## GaAs ((-1-1-1) face, n-type, CE surface, with Au, 300 K)
Measured results
Schottky barrier for electrons: 0.94 eV

## Si ((111) face, (1x1)i interface, mean homogeneous barrier from patchy-contact fit of 68 diodes, with Pb, 298 K)
Measured results
Schottky barrier for electrons: 0.724 eV

## SiC (n-type; average where reported values spread, with Pt, 300 K)
Measured results
Schottky barrier for electrons: 1.7 eV

## SiC (P63mc, film, (0001) face, 4H, effective barrier, n-type epilayer, ideality factor 1.9, with Ni, 350 K)
Measured results
Schottky barrier for electrons: 1.5 eV

## Si (n-type, with Al)
Measured results
Schottky barrier for electrons: 0.81 eV

## GaAs ((-1-1-1) face, n-type, CE surface, with Au, 300 K)
Measured results
Schottky barrier for electrons: 0.89 eV

## ZnS (vacuum-cleaved surface, with Al, 298 K)
Measured results
Schottky barrier for electrons: 0.8 eV

## SiO2 (amorphous, film, relative to Al barrier set at 3.2 eV, with Ag)
Measured results
Schottky barrier for electrons: 4.2 eV